Measured properties

## Ca2P2O7 (tetragonal)
Lab-measured results
standard entropy: 189 J/(mol K)

## Tl5Te2I (298 K)
Lab-measured results
standard entropy: 475.8 J/(mol K)

## In2Se3 (α, 298.15 K)
Lab-measured results
standard entropy: 203.1 J/(mol K)

## CuBr2 (298 K)
Lab-measured results
standard entropy: 126 J/(mol K)

## CaMoO4 (powellite, 298 K)
Lab-measured results
standard entropy: 122.6 J/(mol K)

## Bi2O3 (298 K)
Lab-measured results
standard entropy: 152 J/(mol K)

## H3BO3 (crystalline, 298 K)
Lab-measured results
standard entropy: 88.83 J/(mol K)

## Ge (298.15 K)
Lab-measured results
standard entropy: 31.09 J/(mol K)

## Sm2(MoO4)3 (orthorhombic)
Lab-measured results
standard entropy: 446 J/(mol K)

## Nd (298.15 K)
Lab-measured results
standard entropy: 71.5 J/(mol K)

## PbO (P4/nmm, litharge, 298.15 K)
Lab-measured results
standard entropy: 66.3 J/(mol K)

## Ho (P63/mmc, hcp, 298 K)
Lab-measured results
standard entropy: 75 J/(mol K)

## AlPO4 (298 K)
Lab-measured results
standard entropy: 90.8 J/(mol K)

## CuFeO2
Lab-measured results
standard entropy: 88.6 J/(mol K)

## La (298 K)
Lab-measured results
standard entropy: 56.98 J/(mol K)

## CrCl3 (trigonal)
Lab-measured results
standard entropy: 123 J/(mol K)

## NaAlSi2O6(H2O) (analcime, 298 K)
Lab-measured results
standard entropy: 223.8 J/(mol K)

## CrI2 (monoclinic)
Lab-measured results
standard entropy: 155 J/(mol K)

## NaIO3(H2O)
Lab-measured results
standard entropy: 162.3 J/(mol K)

## TiBr4 (cubic, 298 K)
Lab-measured results
standard entropy: 243.5 J/(mol K)

## PbCrO4 (monoclinic)
Lab-measured results
standard entropy: 169 J/(mol K)

## NH4Al(SO4)2 (298 K)
Lab-measured results
standard entropy: 216.2 J/(mol K)

## VI3
Lab-measured results
standard entropy: 215.5 J/(mol K)

## Na (298 K)
Lab-measured results
standard entropy: 51.4 J/(mol K)